Reported measurements

Measurements on Rh (195 K) yield a resistivity of 3.09 μΩ cm.

Measurements on Nb (291 K) yield a resistivity of 13 μΩ cm.